- La2CuO4 (sample with Neel temperature 300 K, for Cu): ordered moment (lab-measured) 0.6 μB
- DyCrO4 (I41/a, powder, scheelite, for Dy, in the basal plane, 1.2 K): ordered moment (lab-measured) 10 μB